Experimental results

compound	band gap (lab-measured) [eV]
ZnSe (zincblende, 300 K)	2.8
PbO (β, massicot, approximate value)	2.8
CdS (P63mc, wurtzite, direct, 300 K)	2.5
Si28C15N57 (film, direct, nanocrystalline film with amorphous underlayer, piezoreflectance)	4.4
Cr2O3 (R-3c, eskolaite (corundum), approximate)	3.0
CdSe (n-type)	1.6
Pr2O3 (hexagonal)	3.8
ZnSnAs2 (F-43m, sphalerite, approximate; high-temperature form, 298 K)	0.7
ZnFe2O4 (spinel)	1.9
Si (Si136 type-II clathrate, approximate value, empty clathrate)	2.0
SbSeBr (Pnma, SbSI type)	1.84
ZnO (film, n-type)	3.4